Measured properties

By experiment, one obtains for V3Rh5 (ε, orthorhombic) a unit cell of b = 9.28 Å.

Measurements on BN (R3m, rhombohedral) yield a unit cell of a = 2.5 Å.

By experiment, one obtains for Pr2O3 (P321, trigonal, La2O3 type) a unit cell of a = 3.86 Å, c = 6.02 Å.

By experiment, one obtains for C12Ba(NH3)2 (graphite intercalation compound, stacking repeat distance) a unit cell of c = 6.36 Å.

By experiment, one obtains for K2MnO4 a unit cell of a = 7.66 Å, b = 10.33 Å, c = 5.89 Å.

Measurements on Be (P63/mmc, α, hcp, 293 K) yield a unit cell of a = 2.27 Å, c = 3.59 Å.

Measurements on GeS (B16 type) yield a unit cell of a = 10.45 Å, b = 3.65 Å, c = 4.31 Å.

Measurements on La2CoMnO6 (powder, orthorhombic perovskite, 298 K) yield a unit cell of a = 5.48 Å, b = 7.77 Å, c = 5.52 Å.

By experiment, one obtains for HgTe (298 K) a unit cell of a = 6.46 Å.

Measurements on NaNiF3 (GdFeO3 type) yield a unit cell of a = 5.36 Å, b = 5.53 Å, c = 7.71 Å.

Measurements on C2N2(CH2) (orthorhombic) yield a unit cell of a = 7.62 Å, b = 4.49 Å, c = 4.05 Å.

By experiment, one obtains for HgSb4S8 (livingstonite, short axis taken as c, 298 K) a unit cell of a = 30.57 Å, b = 21.48 Å, c = 4.01 Å.